Laboratory data

Q: What refractive index has been measured for SiO2 (P41212, at 589 nm, cristobalite, along c)?
A: 1.484.